Reported measurements

In the laboratory, NaCl (anion vacancy, for Cl) shows a vacancy migration energy of 23 kcal/mol.